Measured properties

W (residual resistivity ratio 300, 100 K) | experimental | thermal conductivity 2.2 W/(cm K)
Si (high-purity specimen, 600 K) | experimental | thermal conductivity 0.62 W/(cm K)
InP (n-type, 300 K) | experimental | thermal conductivity 0.68 W/(cm K)
ZrH1.5 (60 at.% H; data scatter, 783.7 K) | experimental | thermal conductivity 0.2 W/(cm K)
Fe3O4 (magnetite, 317.1 K) | experimental | thermal conductivity 0.044 W/(cm K)
Cs (Im-3m, bcc, solid at melting point, 301.5 K) | experimental | thermal conductivity 0.36 W/(cm K)
Sn (high-purity, 100 K) | experimental | thermal conductivity 0.85 W/(cm K)
Al2O3 (polycrystal, 1000 K) | experimental | thermal conductivity 0.078 W/(cm K)